Laboratory data

Task: give the experimental result for Fe (fcc, interstitial, for H).
Answer: diffusion prefactor D0 0.01 cm²/s

Task: give the experimental result for Pb (0.12 at.% Ag, for Ag, 500 to 560 K).
Answer: diffusion prefactor D0 0.074 cm²/s

Q: What diffusion prefactor D0 has been measured for V0.985Zr0.015 (polycrystal, for Zr, 1578 to 1888 K)?
A: 195 cm²/s.

Task: give the experimental result for Fe0.954Ti0.046 (for Fe, 1273 to 1673 K).
Answer: diffusion prefactor D0 0.27 cm²/s